Si (donor, for Sb) | lab-measured | defect level below the conduction band 43.1 meV
GaAs (shallow donor, for S) | lab-measured | defect level below the conduction band 6.1 meV